CdMoTeO₆ exhibits a band gap of 3.59 eV.

What is the band gap of CdI₂? It is approximately 3.5 eV.